According to lab measurements, (Cr0.85Mn0.15)2GeC has a Curie temperature of 205 K.
According to lab measurements, Gd3ScFe4O12 has a Curie temperature of 300 K.
In the laboratory, Fe1.65Ge shows a Curie temperature of 470 K.
In the laboratory, MnAs (on cooling) shows a Curie temperature of 305 K.
In the laboratory, Ga0.8703Mn0.1297As (film, zincblende, 10 nm film on GaAs(001) annealed at 160 C, nominal Mn content from XRD, effective Mn 8.6%) shows a Curie temperature of 180 K.
In the laboratory, La0.5Eu0.2Ba0.3MnO3 (R-3c, polycrystal, rhombohedral) shows a Curie temperature of 198 K.
In the laboratory, GdTiFe11 shows a Curie temperature of 603 K.
In the laboratory, GdMn2Si2 (low-temperature ferromagnetic phase; antiferromagnetic above this) shows a Curie temperature of 65 K.
In the laboratory, MnFe2O4 (bulk value) shows a Curie temperature of 603 K.
In the laboratory, Fe0.50Ni0.50 (Fm-3m, γ (fcc), composition approximate) shows a Curie temperature of 770 K.
In the laboratory, La0.7Ca0.3MnO3 (approximate) shows a Curie temperature of 200 K.
According to lab measurements, BaFe12O19 (P63/mmc, magnetoplumbite, crystal-oriented sample, magnetization parallel to c, along c) has a Curie temperature of 732.4 K.
In the laboratory, CrBr3 shows a Curie temperature of 34 K.
According to lab measurements, Ga0.95Mn0.05As (film, annealed at 190 C for 50 h, tensile strained epilayer on (Ga,In)As) has a Curie temperature of 80 K.
According to lab measurements, Fe2B (I4/mcm, C16) has a Curie temperature of 1015 K.
In the laboratory, EuO shows a Curie temperature of 70.3 K.